Experimental results

## BaO (cubic, 298 K)
Measured results
unit cell: a = 5.54 Å

## Ba3YbRu2O9 (P63/mmc, 6H perovskite)
Measured results
unit cell: a = 5.86 Å, c = 14.43 Å